Experimental results

- Mg2SiO4 (at 589 nm, middle principal value): refractive index (measured) 1.7
- Ca6MnBe4(SiO4)2(Si2O7)2(OH)2 (Pnma, at 589 nm, harstigite, least principal value): refractive index (measured) 1.7
- ZnS (at 600 nm, cubic, -43m): refractive index (measured) 2.4
- CaAl2Si2O8 (at 589 nm, anorthite, low-temperature, least principal value): refractive index (measured) 1.6
- Si3N4 (amorphous): refractive index (measured) 2
- Al2O3 (at 1395 nm, in the basal plane, 293 K): refractive index (measured) 1.7
- KH2PO4 (at 1064 nm, in the basal plane, 298 K): refractive index (measured) 1.5
- Ca2Mg2Fe4Al4Si2O20 (at 589 nm, dorrite, natural sample, Mg-poor and Fe-rich versus ideal, middle principal value): refractive index (measured) 1.8
- AgCN (R3m, at 589 nm, trigonal, along c): refractive index (measured) 1.9
- Kr (at 546.1 nm, solid, solid at the triple point): refractive index (measured) 1.3
- K2Fe(SO4)2(H2O)6 (at 589 nm, middle principal value): refractive index (measured) 1.5
- Mn (at 520.9 nm): refractive index (measured) 2.3
- ZrSiO4 (zircon): refractive index (measured) 1.9
- Ca3Be2(PO4)2(PO3OH)2(H2O)4 (P21/c, at 589 nm, fransoletite, middle principal value): refractive index (measured) 1.6
- PbO (at 589 nm, litharge, single listed value): refractive index (measured) 2.7
- KTaO3 (Pm-3m, cubic perovskite): refractive index (measured) 2.2
- AlO(OH) (Cmcm, at 589 nm, boehmite, middle principal value): refractive index (measured) 1.7
- PbWO4 (raspite, single tabulated value): refractive index (measured) 2.3
- RbF (Fm-3m, at 589 nm, halite type): refractive index (measured) 1.4
- BaTiO3 (at 633 nm, in the basal plane): refractive index (measured) 2.4
- Ca4Al2O7(H2O)12 (at 589 nm, along c): refractive index (measured) 1.5
- Ca2B5O8(OH)2Cl (at 589 nm, hilgardite, middle principal value): refractive index (measured) 1.6
- ZrO2 (film, optical coating): refractive index (measured) 2.1
- Be3Al2Si6O18 (at 589 nm, beryl, natural Maxixe-type gem, contains Cs and traces of Fe, Mn, along c): refractive index (measured) 1.6
- Ca4B10O19(H2O)7 (at 589 nm, priceite, natural, Panderma, least principal value): refractive index (measured) 1.6
- BaSO4 (Pnma, at 589 nm, baryte, natural, about 2% Sr, middle principal value): refractive index (measured) 1.6
- SiO2 (at 434.047 nm, quartz, absolute index (relative to vacuum), in the basal plane, 296 K): refractive index (measured) 1.6
- Ca(UO2)6(CO3)5(OH)4(H2O)6 (at 589 nm, sharpite, least principal value): refractive index (measured) 1.6
- Te (at 4000 nm, greatest principal value): refractive index (measured) 6.4
- (NH4)2Mg(CrO4)2(H2O)6 (at 589 nm, monoclinic, middle principal value): refractive index (measured) 1.6
- Al0.48In0.52As (at 1300 nm): refractive index (measured) 3.2
- S (at 589 nm, orthorhombic sulfur, greatest principal value): refractive index (measured) 2.2